Reported measurements

As measured, Cu (polycrystal, tough pitch copper) is found to have a density of 8.9 g/cm³.